Experiments find that CdCO3 (MgCO3 type, 298 K) has a formation enthalpy of -179.7 kcal/mol.

Experiment gives Sr3As2 (298 K) a formation enthalpy of -147.3 kcal/mol.

Experiment gives Ba3Al2O6 (298 K) a formation enthalpy of -845.58 kcal/mol.

Experiment gives LaP (Fm-3m, NaCl type) a formation enthalpy of -72.2 kcal/mol.

Experiment gives CrO3 a formation enthalpy of -145 kcal/mol.

Experiments find that PuF3 (298 K) has a formation enthalpy of -371 kcal/mol.

Experiments find that Nd2Se3 (298 K) has a formation enthalpy of -225 kcal/mol.

Experiment gives Cs2SO4 (298 K) a formation enthalpy of -349.8 kcal/mol.

Experiments find that NH4CO2NH2 (298 K) has a formation enthalpy of -154.21 kcal/mol.

Experiments find that PbI2 (298 K) has a formation enthalpy of -41.77 kcal/mol.

Experiment gives Ca2SiO4 (β, 298 K) a formation enthalpy of -538 kcal/mol.

Experiment gives Al4C3 (298 K) a formation enthalpy of -51.55 kcal/mol.

Experiment gives Na2UO4 (α, 298 K) a formation enthalpy of -452.5 kcal/mol.

Experiment gives Ca3MgSi2O8 (merwinite, 298 K) a formation enthalpy of -1067.3 kcal/mol.

Experiment gives Ni3Sn2 (298 K) a formation enthalpy of -46 kcal/mol.

Experiments find that MnCl2(H2O)2 (298 K) has a formation enthalpy of -261 kcal/mol.